formula & method & unit cell \\
\hline
Rh2MnGa (B2, B2 disordered, doubled L2_1-type cell) & experiment & a = 6.054 Å \\
Ca0.8Si9.2Al2.8O1.2N14.8 (P31c, α'-sialon (α-Si3N4 type)) & experiment & a = 7.86 Å, c = 5.71 Å \\
CdTe (F-43m, sphalerite) & experiment & a = 6.5 Å \\
Ni12P5 (LT, Ni12P5 type) & experiment & c = 5.072 Å \\
In2Se3 (film, α) & experiment & a = 4.025 Å, c = 19.23 Å \\
As2S3 (orpiment) & experiment & a = 11.47 Å, b = 9.57 Å, c = 4.24 Å \\
UPdIn (P-62m, Fe2P type, along a) & experiment & a = 7.414 Å \\
MgI2 (P-3m1, CdI2 type) & experiment & a = 4.157 Å \\
La1.9Sr0.1CuO4 (I4/mmm, powder, K2NiF4 type, nominal Sr content, oxygen content not fixed) & experiment & a = 3.784 Å, c = 13.211 Å \\
Ba2DyNbO6 (Fm-3m) & experiment & a = 8.453 Å \\
LuB22C2N (trigonal) & experiment & a = 5.614 Å \\
Pb2Ni3Se2 (monoclinic) & experiment & a = 9.719 Å \\